Measured properties

Experiments find that Cu (substitutional impurity, for Ag) has an activation energy of diffusion of 2 eV.
Experiment gives Ir (self-diffusion, for Ir) an activation energy of diffusion of 4.55 eV.
Experiment gives Au (self-diffusion, for Au) an activation energy of diffusion of 1.8083 eV.
Experiment gives Nb (above about the Debye temperature, for H) an activation energy of diffusion of 0.106 eV.
Experiment gives Si (for B, 1173 to 1473 K) an activation energy of diffusion of 3.46 eV.
Experiments find that Ge (for Tl) has an activation energy of diffusion of 3.4 eV.
Experiment gives Lu (hcp, H migration in alpha-Lu-H solid solution with H/Lu 0.18-0.25, from short-range ordering, for H, 160 to 190 K) an activation energy of diffusion of 0.45 eV.
Experiment gives LiFePO4 (chemical diffusion, nominally pure, for Li, along c) an activation energy of diffusion of 0.7 eV.
Experiments find that Mo (for Nb, 2123 to 2623 K) has an activation energy of diffusion of 4.69 eV.
Experiments find that NiO (oxygen pressure 0.77 to 1.0 atm, for S) has an activation energy of diffusion of 2.1075 eV.
Experiments find that Nb (dilute alpha-phase solution, for D) has an activation energy of diffusion of 0.135 eV.
Experiments find that NiO (volume diffusion, in air, for Ni, 1573 to 2023 K) has an activation energy of diffusion of 2.9 eV.
Experiment gives InP (F-43m, zincblende, for Au) an activation energy of diffusion of 0.48 eV.
Experiment gives Si (Fd-3m, diamond, for Si) an activation energy of diffusion of 5.1 eV.
Experiment gives ZnO (powder, in zinc vapor, for Zn, 993 to 1053 K) an activation energy of diffusion of 3.17 eV.
Experiments find that Cu (at 29.08% Zn in Cu, for Zn) has an activation energy of diffusion of 1.8 eV.